As measured, Al2O3 (liquid metal, high vacuum or neutral gas, with Ag, 1373 K) is found to have a work of adhesion of 0.33 J/m².
As measured, SiC (liquid metal with 0.3 at% Si, with Sn, 1297 K) is found to have a work of adhesion of 0.2 J/m².
As measured, Al2O3 (R-3c, (0001) face, α, liquid metal, with Ni) is found to have a work of adhesion of 1.5 J/m².
TiO0.86 (liquid metal, no Ti added, with Cu, 1423 K) was studied experimentally, and its work of adhesion equals 1.7 J/m².
BN (cubic, liquid metal, with Si, 1773 K) was studied experimentally, and its work of adhesion equals 0.85 J/m².
As measured, Al2O3 (liquid metal, at metal's melting point, with Sn) is found to have a work of adhesion of 0.2 J/m².
Al2O3 (liquid metal, high vacuum or neutral gas, with Cu, 1373 K) was studied experimentally, and its work of adhesion equals 0.49 J/m².
As measured, B4C (liquid metal, with Ge, 1373 K) is found to have a work of adhesion of 0.26 J/m².
As measured, Al2O3 (liquid metal, at metal's melting point, with Ni) is found to have a work of adhesion of 1.2 J/m².
C (Fd-3m, diamond, liquid metal, with Au, 1273 K) was studied experimentally, and its work of adhesion equals 0.12 J/m².
C (diamond, liquid alloy, with Ag0.9955Ti0.0045, 1273 K) was studied experimentally, and its work of adhesion equals 1.8 J/m².
HfB2 (liquid metal, argon, with Ni) was studied experimentally, and its work of adhesion equals 1.4 J/m².
As measured, C (graphite, liquid metal, with Sn, 1173 K) is found to have a work of adhesion of 0.04 J/m².
Al2O3 (solid metal, in air, with Au, 1273 K) was studied experimentally, and its work of adhesion equals 0.53 J/m².
SiO2 (amorphous, adhered layer is monolayer graphene, not a metal, with C) was studied experimentally, and its work of adhesion equals 0.45 J/m².
C (diamond, liquid alloy, with Cu0.872Ti0.128, 1423 K) was studied experimentally, and its work of adhesion equals 2.7 J/m².
MgO ((100) face, liquid metal, from contact angle, with Sn, 873 K) was studied experimentally, and its work of adhesion equals 0.12 J/m².